Reported measurements

| compound | unit cell, experimental |
|---|---|
| EuSm2Se4 (I-43d, Th3P4 type) | a = 8.9 Å |
| YbMnO3 (P63cm, hexagonal, LuMnO3 type, cooled from 1100 °C, 298 K) | a = 6.062 Å, c = 11.4 Å |
| Y4NiB13 (P4/mnc, 298 K) | a = 7.223 Å, c = 7.541 Å |
| Pb10P6O24F2 (P63/m, powder, apatite, nominal composition) | c = 7.34 Å |